Values from experiment

compound	density (experimental) [g/cm³]
Ge (amorphous, film, sputtered at 300 K substrate temperature, may contain microvoids)	4.85
MnWO4 (huebnerite, mineral, from specific gravity)	7.2